{"formula": "Ag2S (for Ag)", "source": "experimental", "interstitial migration energy [kcal/mol]": 3.2}